[measured] P (yellow): heat of fusion = 0.628 kJ/mol
[measured] Ag0.382Zn0.618 (γ): heat of fusion = 7.79 kJ/mol